Reported measurements

composition, source, extinction coefficient
"ZnS (film, over 510-550 nm, early film (1952), loss depends on deposition)", measured, 0.011
InP (at 193 nm), measured, 2.01
"Na (at 589.3 nm, 298 K)", measured, 2.42
Si (at 365 nm), measured, 2.62
Si (at 436 nm), measured, 0.178
"Si (film, at 780 nm, approximate value)", measured, 0.03
"Pd (film, at 616 nm)", measured, 4.209
KCl (at 59.32 nm), measured, 0.53
"Fe (film, at 550 nm, indicative, varies with preparation)", measured, 3.352
Si (at 248 nm), measured, 3.222
Ag (at 400 nm), measured, 1.93
"Zr (film, about 630 nm implied by the tabulated k and absorptivity)", measured, 3.31
"Ir3Si5 (film, at 619.9 nm, polycrystalline film)", measured, 1.813
"Si (amorphous, at 413.3 nm, sensitive to preparation and hydrogen content)", measured, 2
InAs (at 413.3 nm), measured, 2.034
"Ag (at 10600 nm, 298 K)", measured, 76.1